Values from experiment

- GaAs (acceptor, for Li): defect level above the valence band (measured) 0.023 eV
- CdTe (acceptor, singly ionised V_Cd-, for Cd vacancy): defect level above the valence band (measured) 0.07 eV
- Ge (acceptor, for Be): defect level above the valence band (measured) 0.023 eV
- Ge (diamond, acceptor, for Al): defect level above the valence band (measured) 0.0102 eV
- Si (substitutional, first level, 0/-, for Zn): defect level above the valence band (measured) 0.316 eV
- InAs (F-43m, acceptor, for Ge): defect level above the valence band (measured) 0.014 eV
- Si (0/+ transition, emission activation energy, for interstitial nickel-substitutional boron pair): defect level above the valence band (measured) 0.14 eV
- SiC (P63mc, 4H, donor, for Er): defect level above the valence band (measured) 0.75 eV
- Si (donor, p-type, from Hall coefficient and resistivity versus temperature, for Au): defect level above the valence band (measured) 0.35 eV
- SiC (F-43m, 3C, acceptor, optical ionisation energy, for Al): defect level above the valence band (measured) 0.271 eV
- Si (acceptor, substitutional, for Ga): defect level above the valence band (measured) 0.07273 eV
- SrTiO3 (acceptor, Fe3+ on Ti site, from linear fit in temperature, for Fe, 1273 K): defect level above the valence band (measured) 0.49 eV
- Ge (hole trap, p-type Ge, apparent activation energy, for Ni-Li pair): defect level above the valence band (measured) 0.21 eV
- InP (acceptor, for Si): defect level above the valence band (measured) 0.03 eV
- Ge (acceptor, first hole, for Zn): defect level above the valence band (measured) 0.03 eV
- Si (ion-implanted at Si-SiO2 interface, for Ag): defect level above the valence band (measured) 0.33 eV